Co40Fe22Nb8B30 (amorphous, 298 K) by measurement -> resistivity 237 μΩ cm
Pd (1273 K) by measurement -> resistivity 40 μΩ cm
YBa2Cu4O8 (ab-plane, normal state, in the basal plane, 100 K) by measurement -> resistivity 20 μΩ cm
Hf (α, 298 K) by measurement -> resistivity 35.1 μΩ cm
Zn (600 K) by measurement -> resistivity 13.49 μΩ cm
Os (273 K) by measurement -> resistivity 9.1 μΩ cm
Cu0.2562Au0.7438 (350 K) by measurement -> resistivity 11.31 μΩ cm
Co (α, 273 K) by measurement -> resistivity 5 μΩ cm
Ag (293 K) by measurement -> resistivity 1.626 μΩ cm
Pt (conductivity, pure metal, 273 K) by measurement -> resistivity 10.1 μΩ cm
TaGe0.5Si1.5 (298 K) by measurement -> resistivity 73 μΩ cm
Cu (fcc) by measurement -> resistivity 1.56 μΩ cm
Fe79B16Si5 (amorphous) by measurement -> resistivity 135 μΩ cm
Al (commercial purity, 293 K) by measurement -> resistivity 2.8 μΩ cm
Ag0.597Pd0.403 (nominal composition, converted from wt%) by measurement -> resistivity 23 μΩ cm
Mg (electrical conductivity) by measurement -> resistivity 4.42 μΩ cm
Fe0.736Si0.165Al0.099 (approximate, Sendust 9.6 wt% Si, 5.5 wt% Al) by measurement -> resistivity 120 μΩ cm
HfB2 (298 K) by measurement -> resistivity 10.6 μΩ cm
Nb (293 K) by measurement -> resistivity 12.8 μΩ cm
MoSi2 (tetragonal) by measurement -> resistivity 21.5 μΩ cm
Na (100 K) by measurement -> resistivity 1.16 μΩ cm
Ag (static conductivity) by measurement -> resistivity 1.54 μΩ cm
Fe (Im-3m, bcc, 293 K) by measurement -> resistivity 9.61 μΩ cm
TiN (298 K) by measurement -> resistivity 20 μΩ cm
Cu0.7Zn0.3 (brass, nominal 70%Cu-30%Zn, 293 K) by measurement -> resistivity 6.2 μΩ cm
Th (800 K) by measurement -> resistivity 48.6 μΩ cm
Na (ideally pure element, intrinsic part, 150 K) by measurement -> resistivity 2 μΩ cm
Cu0.030Au0.970 (1 wt% Cu, 273 K) by measurement -> resistivity 3.4 μΩ cm
Sm (residual resistivity subtracted, 150 K) by measurement -> resistivity 73 μΩ cm
Au (polycrystal, 573.2 K) by measurement -> resistivity 4.63 μΩ cm
Al (fcc) by measurement -> resistivity 2.845 μΩ cm
EuB6 (293 K) by measurement -> resistivity 84.7 μΩ cm